Laboratory data

Q: What quadrupole splitting has been measured for Fe3C (cementite, site Fe_G, above Curie temperature, for Fe)?
A: 0.32 mm/s.

Task: give the experimental result for FeCl2(H2O)4 (for Fe, 300 K).
Answer: quadrupole splitting 2.9 mm/s

Task: give the experimental result for Fe0.958C0.042 (martensite, Fe nearest neighbour to octahedral C, for Fe, 298 K).
Answer: quadrupole splitting 0.13 mm/s